{"formula": "Ge (at 613 nm, etched surface, near-normal incidence, 300 K)", "source": "experimental", "reflectance [%]": 47.9}
{"formula": "Au ((110) face, at 476.8 nm, electropolished)", "source": "experimental", "reflectance [%]": 33.1}
{"formula": "Au (film, at 220 nm)", "source": "experimental", "reflectance [%]": 27.5}
{"formula": "Al (at 250 nm, 99.5% purity)", "source": "experimental", "reflectance [%]": 87}
{"formula": "C (P63/mmc, at 500 nm, graphite, in the basal plane)", "source": "experimental", "reflectance [%]": 20.8}
{"formula": "Ag (film, at 650 nm)", "source": "experimental", "reflectance [%]": 98.8}
{"formula": "Be (polycrystal, at 600 nm, hot moulded, bright polish, 0.19 um rms roughness, in vacuum, 298 K)", "source": "experimental", "reflectance [%]": 43.8}
{"formula": "NiSbS (at 589 nm, ullmannite)", "source": "experimental", "reflectance [%]": 45.7}
{"formula": "Pb5Sb4S11 (at 546 nm, boulangerite, R2, higher of two polarisations, polished section)", "source": "experimental", "reflectance [%]": 41.8}
{"formula": "Ir (at 450 nm, specular)", "source": "experimental", "reflectance [%]": 64}
{"formula": "Rh (film, at 600 nm, vacuum-sublimed surface)", "source": "experimental", "reflectance [%]": 79}
{"formula": "Pt (at 600 nm, mainly polished surfaces, 298 K)", "source": "experimental", "reflectance [%]": 64}
{"formula": "Cu5FeS4 (Pbca, at 540 nm, bornite)", "source": "experimental", "reflectance [%]": 21.3}
{"formula": "NiSb (P63/mmc, at 400 nm, breithauptite, natural mineral, polished section, unpolarised, mean over grains)", "source": "experimental", "reflectance [%]": 48.4}
{"formula": "Cu1.1Fe1.2S2 (Pn-3m, at 540 nm, putoranite)", "source": "experimental", "reflectance [%]": 38}
{"formula": "SnO2 (at 625 nm, cassiterite, mean over natural grains, unpolarised light)", "source": "experimental", "reflectance [%]": 11.7}